[experimental] NdB6 (Pm-3m, CaB6 type): thermal conductivity = 41 W/(m K)